Experiment gives CaSiO3 (amorphous, glass, 291 K) a formation enthalpy of -378 kcal/mol.

Experiments find that NH2OH(HCl) (solid, 298 K) has a formation enthalpy of -76 kcal/mol.

Experiment gives CrB2 a formation enthalpy of -31 kcal/mol.

Experiment gives Li4SiO4 (crystalline, from the elements, 298 K) a formation enthalpy of -552 kcal/mol.

Experiment gives HfN (cubic) a formation enthalpy of -88 kcal/mol.

Experiment gives PbF4 (298 K) a formation enthalpy of -225 kcal/mol.

Experiments find that WSi2 (I4/mmm, MoSi2 type, 298 K) has a formation enthalpy of -22 kcal/mol.

Experiment gives TeCl4 a formation enthalpy of -77 kcal/mol.

Experiments find that TaSi2 (hexagonal, 298 K) has a formation enthalpy of -28 kcal/mol.

Experiments find that Na2SiO3 (crystalline, from the elements, 298 K) has a formation enthalpy of -372 kcal/mol.

Experiments find that LaCl3(H2O)7 (298 K) has a formation enthalpy of -759 kcal/mol.

Experiments find that PrBi (Fm-3m, NaCl type) has a formation enthalpy of -48 kcal/mol.

Experiments find that As4O6 (monoclinic, 298 K) has a formation enthalpy of -313 kcal/mol.

Experiment gives RuS2 (298 K) a formation enthalpy of -49 kcal/mol.

Experiment gives KCNO a formation enthalpy of -102 kcal/mol.

Experiments find that BeO (bromellite) has a formation enthalpy of -146 kcal/mol.

Experiment gives Hg2Br2 (298 K) a formation enthalpy of -49 kcal/mol.

Experiment gives SnI2 a formation enthalpy of -34 kcal/mol.

Experiment gives AgO (298 K) a formation enthalpy of -3 kcal/mol.

Experiments find that La2Se3 (298 K) has a formation enthalpy of -223 kcal/mol.

Experiment gives FeP2 (298 K) a formation enthalpy of -46 kcal/mol.

Experiment gives C8Rb (298 K) a formation enthalpy of -12 kcal/mol.

Experiment gives SiC (β, cubic, 298 K) a formation enthalpy of -18 kcal/mol.

Experiments find that Sr(CN)2(H2O)4 (298 K) has a formation enthalpy of -333 kcal/mol.

Experiment gives ThN (298 K) a formation enthalpy of -88 kcal/mol.

Experiments find that NdS (298 K) has a formation enthalpy of -111 kcal/mol.

Experiment gives BaPtCl6 (298 K) a formation enthalpy of -287 kcal/mol.

Experiment gives NaAlSiO4 (nepheline, 298 K) a formation enthalpy of -497 kcal/mol.

Experiments find that Ce2(SO4)3(H2O)5 (298 K) has a formation enthalpy of -1310 kcal/mol.

Experiments find that SrI2(H2O)6 (298 K) has a formation enthalpy of -571 kcal/mol.

Experiment gives NiSO4 (298 K) a formation enthalpy of -216 kcal/mol.

Experiment gives Fe2P (298 K) a formation enthalpy of -39 kcal/mol.